According to lab measurements, ScO(OH) (γ, boehmite type) has a unit cell of c = 4.01 Å.
In the laboratory, Se (γ-Se) shows a unit cell of a = 4.36 Å, c = 4.96 Å.
According to lab measurements, La5Ge3 (P63/mcm, Mn5Si3 type) has a unit cell of a = 8.958 Å, c = 6.795 Å.
According to lab measurements, NiSbS (F0_1 (cobaltite/ullmannite group, listed as F1)) has a unit cell of a = 5.91 Å.
In the laboratory, AcPO4(H2O)0.5 (hexagonal) shows a unit cell of a = 7.21 Å, c = 6.64 Å.
In the laboratory, Ge (Fd-3m, diamond structure) shows a unit cell of a = 5.62 Å.
In the laboratory, SrCoO3 (P63/mmc, 2H-BaNiO3 type, high-temperature phase) shows a unit cell of a = 5.486 Å, c = 4.2 Å.
In the laboratory, CeCu4Al (P6/mmm, CaCu5 type) shows a unit cell of a = 5.195 Å, c = 4.188 Å.
In the laboratory, In2S3 (P-3m1) shows a unit cell of a = 3.8 Å, c = 9.04 Å.
In the laboratory, Bi2Sr2Eu1.64Ce0.36Cu2O10 (P4/nmm) shows a unit cell of a = 3.854 Å, c = 17.88 Å.
According to lab measurements, Cu4O(SeO3)3 (monoclinic) has a unit cell of a = 15.99 Å, b = 13.518 Å, c = 17.745 Å.
According to lab measurements, VO2 (P42/mnm, tetragonal VO2(R), above the 68 C transition) has a unit cell of a = 4.554 Å, c = 2.856 Å.
According to lab measurements, Rb2LiYbCl6 (Fm-3m, elpasolite (cubic K2NaAlF6 type)) has a unit cell of a = 10.283 Å.
In the laboratory, Ca2Y3(SiO4)2(PO4)O (apatite) shows a unit cell of a = 9.36 Å, c = 6.82 Å.
In the laboratory, Ba8.00Ga16.67Sn28.61Sb0.72 (I-43m, 5e+19 carriers per cm³, type-VIII clathrate, 300 K) shows a unit cell of a = 11.575 Å.
According to lab measurements, TiSi (orthorhombic) has a unit cell of a = 3.618 Å, b = 6.492 Å, c = 4.973 Å.
According to lab measurements, Mg2CaCl6(H2O)12 (R-3, tachyhydrite) has a unit cell of a = 10.136 Å, c = 17.318 Å.
According to lab measurements, Bi4Ti3O12 (layered perovskite, 298 K) has a unit cell of a = 5.411 Å, b = 5.448 Å, c = 32.83 Å.
According to lab measurements, Ca2Al(Si3AlO10)(OH)2 (clinoprehnite, monoclinic, a unique, alpha = 90.611 deg) has a unit cell of a = 4.631 Å, b = 5.484 Å, c = 18.489 Å.
According to lab measurements, Sn3Pb6Sb3FeS16 (potosiite, pseudo-tetragonal subcell, triclinic) has a unit cell of a = 5.915 Å.
In the laboratory, TiN (film, out-of-plane, MBE film on MgO(001), along [001]) shows a unit cell of a = 4.25 Å.
According to lab measurements, UCd11 (Pm-3m, BaHg11 type) has a unit cell of a = 9.29 Å.
According to lab measurements, NaUO3 (orthorhombic, Pbnm setting) has a unit cell of a = 5.779 Å, b = 5.907 Å, c = 8.283 Å.
In the laboratory, SrPo (Fm-3m, NaCl type, 298 K) shows a unit cell of a = 6.796 Å.
According to lab measurements, HgCl(SCN) (orthorhombic) has a unit cell of a = 10.16 Å, b = 4.23 Å, c = 10.4 Å.
In the laboratory, (H3O)K(UO2)(SiO4) (boltwoodite) shows a unit cell of b = 7.064 Å.
In the laboratory, Ti2AlC0.5N0.5 (polycrystal, hexagonal) shows a unit cell of c = 13.61 Å.
In the laboratory, EuCrO3 (orthorhombic) shows a unit cell of a = 5.34 Å, b = 5.515 Å, c = 7.622 Å.
In the laboratory, LiBr (Fm-3m, NaCl structure) shows a unit cell of a = 5.49 Å.
According to lab measurements, TiU2 (P6/mmm, C32) has a unit cell of a = 4.82 Å, c = 2.84 Å.
In the laboratory, CdTiO3 (perovskite, distorted perovskite, multiple cell) shows a unit cell of a = 7.58 Å, b = 7.61 Å, c = 7.58 Å.
In the laboratory, Na3BO3 shows a unit cell of a = 5.687 Å, b = 7.53 Å, c = 9.993 Å.